Band gap
- BaSnS2: 2.4 eV
- cesium tin trichloride: 2.8 eV